Laboratory data

According to lab measurements, TaSi2 (P6222, CrSi2 type) has a unit cell of a = 4.773 Å, c = 6.552 Å. According to lab measurements, Fe0.5Mn0.5WO4 (wolframite) has a unit cell of a = 4.782 Å, b = 5.731 Å, c = 4.982 Å. In the laboratory, FeCr2O4 (Fd-3m, polycrystal, spinel, nominal composition, possibly slightly Fe-rich, residual Cr2O3, 298 K) shows a unit cell of a = 8.375 Å. In the laboratory, HoNiO3 (orthorhombic) shows a unit cell of a = 5.181 Å, b = 5.51 Å, c = 7.425 Å. In the laboratory, SnSe (orthorhombic) shows a unit cell of a = 11.42 Å, b = 4.19 Å, c = 4.46 Å. In the laboratory, K2TeO4 (orthorhombic) shows a unit cell of a = 10.521 Å, b = 7.916 Å, c = 6.263 Å. According to lab measurements, Te (298 K) has a unit cell of a = 4.45 Å, c = 5.91 Å. According to lab measurements, NdFe10SiC0.5 (I41/amd, BaCd11 type) has a unit cell of a = 10.06 Å, c = 6.521 Å. According to lab measurements, TlCu6S4 (I4/mmm) has a unit cell of a = 3.936 Å, c = 24.183 Å. According to lab measurements, Fe0.064Pd0.936 (cF4) has a unit cell of a = 3.887 Å. According to lab measurements, InAs (F-43m, zincblende, 300 K) has a unit cell of a = 6.06 Å. According to lab measurements, Cd (hexagonal) has a unit cell of a = 2.98 Å, c = 5.62 Å. According to lab measurements, Ho6Pb2Se11 (orthorhombic) has a unit cell of b = 13.402 Å. In the laboratory, NaVO3 (β, metamunirite) shows a unit cell of a = 14.134 Å, b = 3.648 Å, c = 5.357 Å. In the laboratory, CeSn3 (powder, 164 K) shows a unit cell of a = 4.706 Å. According to lab measurements, GdCo2.2Ga0.8 (CeNi3 type) has a unit cell of a = 5.145 Å, c = 16.388 Å. In the laboratory, Sb2Se3 (film, antimonselite, orthorhombic) shows a unit cell of a = 11.59 Å, b = 11.75 Å, c = 3.949 Å. In the laboratory, PbAgSb3S6 (andorite) shows a unit cell of a = 12.994 Å, b = 19.148 Å, c = 4.303 Å. According to lab measurements, Y3Fe5O12 (Ia-3d, garnet) has a unit cell of a = 12.37 Å. In the laboratory, Rh2MnAl (B2, doubled B2 cell, 298 K) shows a unit cell of a = 6.005 Å. According to lab measurements, FeHo6Sb2 (powder, Fe2P type) has a unit cell of a = 8.14 Å, c = 4.135 Å. According to lab measurements, SmCl3(H2O)6 (298 K) has a unit cell of b = 6.55 Å. In the laboratory, MgCuAl2 (E1a, approximate composition) shows a unit cell of a = 4 Å, b = 9.23 Å, c = 7.14 Å. In the laboratory, NiCr2O4 (film, spinel, oxide scale grown on FeNiCrCoAl alloy at 900 C, possibly not pure) shows a unit cell of a = 8.35 Å. According to lab measurements, YCa4O(BO3)3 has a unit cell of a = 8.046 Å, b = 15.959 Å, c = 3.517 Å. According to lab measurements, NpF3 (P-3c1, powder, LaF3 type, along a) has a unit cell of a = 7.129 Å. According to lab measurements, YCo2B2 (I4/mmm, body-centred tetragonal) has a unit cell of a = 3.561 Å, c = 9.353 Å. According to lab measurements, TlBa2Ca2Cu3O9 (Tl-1223, tetragonal) has a unit cell of a = 3.843 Å. According to lab measurements, Ba0.67Pt3B2 (hexagonal Ba0.67Pt3B2 type) has a unit cell of a = 6.161 Å, c = 5.268 Å. According to lab measurements, PrMnO3 (orthorhombic perovskite, from nitrate solution, oxygen content not analysed) has a unit cell of b = 5.787 Å, c = 7.575 Å. According to lab measurements, Ba0.67Sn2.66Sc1.34O8 (hollandite, monoclinic, unique axis c) has a unit cell of a = 10.694 Å, b = 10.231 Å, c = 3.193 Å. According to lab measurements, Sn4SeBr6 (orthorhombic) has a unit cell of a = 8.74 Å, b = 4.15 Å, c = 10.5 Å.